Measured properties

Experiments find that Ag0.942Pt0.058 (10 wt% Pt) has a resistivity of 5.8 μΩ cm.

Experiments find that Sr (573.2 K) has a resistivity of 25.5 μΩ cm.

Experiment gives Ir (residual resistivity subtracted, 1500 K) a resistivity of 34.02 μΩ cm.

Experiment gives Ir (electrical conductivity, 273 K) a resistivity of 5 μΩ cm.

Experiments find that Pb (annealed, 273 K) has a resistivity of 19.9 μΩ cm.

Experiments find that Pd0.4Ag0.6 has a resistivity of 20.4 μΩ cm.

Experiment gives Ni0.945Cr0.055 (273 K) a resistivity of 41 μΩ cm.

Experiments find that Ni60Fe10Co30 (298 K) has a resistivity of 18 μΩ cm.